Experimental results

Measurements on AgCl (for I, 580 to 721 K) yield a diffusion prefactor D0 of 167 cm²/s.
Measurements on Ti (Im-3m, β, above about 1200 C, for Co) yield a diffusion prefactor D0 of 16 cm²/s.
By experiment, one obtains for Al (for Ag, 644 to 928 K) a diffusion prefactor D0 of 0.118 cm²/s.
By experiment, one obtains for NaCl (intrinsic, above 820 K, for Na) a diffusion prefactor D0 of 3.1 cm²/s.
By experiment, one obtains for Cr (for N, 338 to 463 K) a diffusion prefactor D0 of 0.016 cm²/s.
Measurements on Si (N pair, for N) yield a diffusion prefactor D0 of 2700 cm²/s.
Measurements on Sn (polycrystal, for Sn, 403 to 498 K) yield a diffusion prefactor D0 of 0.78 cm²/s.
By experiment, one obtains for K (self-diffusion, for K) a diffusion prefactor D0 of 0.31 cm²/s.
By experiment, one obtains for TiAl (P4/mmm, L1_0, fit below 1470 K, for Fe) a diffusion prefactor D0 of 0.027 cm²/s.
By experiment, one obtains for SiO2 (amorphous, ion implanted, O2 anneal, for As) a diffusion prefactor D0 of 0.037 cm²/s.
Measurements on Mg (for Be, 773 to 873 K) yield a diffusion prefactor D0 of 8.06 cm²/s.
Measurements on Si (for Bi, 1373 to 1623 K) yield a diffusion prefactor D0 of 1040 cm²/s.